Measured properties

NaCl (Fm-3m, rock salt) was studied experimentally, and its static permittivity equals 5.6. As measured, PbTe (300 K) is found to have a static permittivity of 425. As measured, SnO2 (from infrared, 10-50 um, in the basal plane, 298 K) is found to have a static permittivity of 14. As measured, CaBi4Ti4O15 (bismuth layer (Aurivillius), Mn-modified, free permittivity, approximate, 298 K) is found to have a static permittivity of 148. ZrO2 (cubic) was studied experimentally, and its static permittivity equals 27.2. As measured, KH2AsO4 (clamped, in the basal plane) is found to have a static permittivity of 53. NaCl (cubic) was studied experimentally, and its static permittivity equals 5.9. Na0.5K0.5NbO3 (ceramic, poled, effective value for high-frequency thickness-mode transducer, along poling axis) was studied experimentally, and its static permittivity equals 310. As measured, Al2O3 (ceramic, 99.5% alumina substrate, sp gr 3.89) is found to have a static permittivity of 10.1. SiO2 (amorphous, film, CVD film) was studied experimentally, and its static permittivity equals 3.9. As measured, Ba0.85Ca0.15Zr0.1Ti0.9O3 (film, at 1 kHz, maximum near zero bias, epitaxial film on SrTiO3, mixed orthorhombic and tetragonal, along [001], 298 K) is found to have a static permittivity of 702. As measured, Ca0.6Nd0.4Ti0.6Al0.4O3 (ceramic, orthorhombic perovskite, microwave frequency) is found to have a static permittivity of 35. TlNO3 (at 500 kHz, 293 K) was studied experimentally, and its static permittivity equals 16.5. LaAlO3 (ceramic, rhombohedral perovskite, microwave frequency, 298 K) was studied experimentally, and its static permittivity equals 23.4. As measured, Mg2TiO4 (ceramic, microwave frequency) is found to have a static permittivity of 14.4. As measured, BaTiO3 (ceramic, poled, K1 perpendicular to poling axis, in the basal plane, 298 K) is found to have a static permittivity of 1596. Ta2O5 (film, reactively evaporated) was studied experimentally, and its static permittivity equals 16. As measured, CdS is found to have a static permittivity of 9.1. BaTiO3 (ceramic, 98% dense, 12 um grains, 303 K) was studied experimentally, and its static permittivity equals 2721. SnS (orthorhombic) was studied experimentally, and its static permittivity equals 24. As measured, La4PrCrTi3O15 (ceramic, at microwave frequencies) is found to have a static permittivity of 34.6. SiO2 (amorphous, fused silica, microwave) was studied experimentally, and its static permittivity equals 3.8. BaNd2Ti4O12 (ceramic, microwave, about 5 GHz) was studied experimentally, and its static permittivity equals 84. As measured, Al2O3 (amorphous, film, solution-processed AlxOy, deep-UV processed at up to 150 C, 52 nm thick) is found to have a static permittivity of 9.